Experimental results

formula	density (measured) [g/cm³]
CsClO4 (277 K)	3.3
Bi12GeO20 (point group 23)	9.2
MnO (manganosite)	5.4
Rb2S5 (P212121, orthorhombic)	2.6
SnO2 (P42/mnm, cassiterite, specific gravity of gem mineral)	7
Li (bcc, 293 K)	0.53
Gd (initial density of shock samples)	7.9
Cu(NH3)6I2 (Fm-3m, cubic)	2.1
Na2Mg3Si6O16(H2O)8 (loughlinite)	2.2
Ca3Al2(SiO4)3 (Ia-3d, garnet, specific gravity calculated from unit cell)	3.6
Tb3I(SiS4)2 (calculated from X-ray cell)	4.9
SiO2 (high cristobalite (α-cristobalite in source's naming), high-temperature form)	2.2